By experiment, one obtains for Nb2O5 (from lattice parameter fit, monoclinic cell, along c, 298 to 1073 K) a linear thermal expansion coefficient of 5.9 10⁻⁶/K.
Measurements on NdBa0.5Sr0.5Co1.5Fe0.5O5 (Pm-3m, ceramic, includes chemical expansion from oxygen loss, in air, between room temperature and 900 C, oxygen content nominal) yield a linear thermal expansion coefficient of 27 10⁻⁶/K.
By experiment, one obtains for CdO (293 K) a linear thermal expansion coefficient of 13 10⁻⁶/K.
By experiment, one obtains for CdTe (F-43m, zincblende, average) a linear thermal expansion coefficient of 4.9 10⁻⁶/K.